MoOBr3 (P42/mnm, tetragonal, shortest Mo-O, for Mo-O) | measured | bond length 1.65 Å
ZrO2 (fluorite, for Zr-O) | measured | bond length 2.2 Å
CrO2 (P42/mnm, C4, shortest metal-metal distance, not metal-oxygen, for Cr-Cr) | measured | bond length 2.92 Å
BaFe2P2 (I4/mmm, ThCr2Si2 type, for Ba-P) | measured | bond length 3.32 Å